SmS (semiconducting, approximate, to metallic mixed-valence phase, 300 K) was studied experimentally, and its transition pressure equals 6 kbar. SmS (semiconductor to metallic mixed-valence phase) was studied experimentally, and its transition pressure equals 6.5 kbar.